| compound | spin-orbit splitting of the valence band [eV], experimental |
|---|---|
| NaCl | 0.13 |
| GaSb (300 K) | 0.735 |
| GaP (cubic) | 0.08 |
| ZnTe (80 K) | 0.97 |
| CdSe (77 K) | 0.416 |
| ZnS (F-43m, cubic zincblende, low temperature) | 0.067 |
| ZnS (P63mc, wurtzite) | 0.092 |
| Xe (solid) | 1.17 |